compound & method & refractive index \\
\hline
KI (at 10600 nm) & experiment & 1.62 \\
ZnSe (polycrystal, at 1400 nm) & experiment & 2.4609 \\
Zn(NH3)6Cl2 (at 589 nm, along c) & experiment & 1.53 \\
Na7K3Mg2(SO4)6(NO3)2(H2O)6 (at 589 nm, humberstonite, in the basal plane) & experiment & 1.474 \\
SrAl3(PO4)2(OH)5(H2O) (at 589 nm, goyazite, in the basal plane) & experiment & 1.629 \\
As2O3 (P21/c, at 589 nm, claudetite, greatest principal value) & experiment & 2.01 \\
LiGaO2 (at 1064 nm, least principal value) & experiment & 1.7131 \\
Ir (at 633 nm) & experiment & 2.54 \\